Values from experiment

compound & method & unit cell \\
\hline
FeSi (P213, cubic) & experiment & a = 4.48 Å \\
SrFe2As2 (I4/mmm, tetragonal, 298 K) & experiment & a = 3.92 Å, c = 12.36 Å \\
CuCo2S4 (Fd-3m, spinel) & experiment & a = 9.461 Å \\
Nb6Se20Br6 & experiment & a = 19.37 Å, b = 13.026 Å, c = 13.598 Å \\